compound, source, unit cell
"BaTiO3 (tetragonal, at the cubic-tetragonal transition temperature)", experimental, "a = 4.005 Å, c = 4.021 Å"
"LuFe6Ge6 (P6/mmm, YCo6Ge6 type)", experimental, "a = 5.087 Å, c = 4.034 Å"
"Mn0.4Zr0.6F3.2 (Fm-3m, cubic, ReO3 type, approximate value)", experimental, a = 8.15 Å
"LiNa2AlH6 (Fm-3m, cubic perovskite)", experimental, a = 7.385 Å